Experimental results

- Fe (heat capacity taken from Debye model, 298 K): Grüneisen parameter (experimental) 1.9
- LiBr (Fm-3m, NaCl structure, 298 K): Grüneisen parameter (experimental) 1.9
- Zn (P63/mmc, hcp, 293 K): Grüneisen parameter (experimental) 2
- Pd (Fm-3m, fcc, 293 K): Grüneisen parameter (experimental) 2.4